Experimental results

ZnO by measurement -> thermal conductivity 72 W/(m K)
Cu (99.999% pure, annealed, 80 K) by measurement -> thermal conductivity 590 W/(m K)